Experiments find that Ba3Zn0.6Co0.4Nb2O9 (ceramic, microwave frequency, Qf 55000 GHz) has a static permittivity of 38.
Experiments find that Al2O3 (ceramic, 99.5% pure substrate, density 3.85 g/cm3, at 1 MHz, 298 K) has a static permittivity of 10.
Experiment gives BeO (along a, 298 K) a static permittivity of 6.9.
Experiments find that CaTiO3 (ceramic, at 1 MHz, commercial ceramic, 299 K) has a static permittivity of 167.5.
Experiment gives BaTi4O9 (ceramic) a static permittivity of 37.
Experiment gives Sr0.25Ba0.75Nb2O6 (constant strain (clamped), along c, 298 K) a static permittivity of 160.
Experiments find that CdTe (polished on cloth, 293 K) has a static permittivity of 10.3.
Experiments find that Pb0.6Ca0.4Fe0.45Nb0.45Sn0.1O3 (ceramic, microwave frequency) has a static permittivity of 142.6.